{"formula": "Nb0.98Rh0.02 (77 K)", "source": "experimental", "Vickers hardness [kgf/mm²]": 297}
{"formula": "B4C", "source": "experimental", "Vickers hardness [kgf/mm²]": 5000}
{"formula": "Al4Cu9 (body-centred cubic, HV0.01)", "source": "experimental", "Vickers hardness [kgf/mm²]": 636}
{"formula": "Ag0.908Mn0.092", "source": "experimental", "Vickers hardness [kgf/mm²]": 39}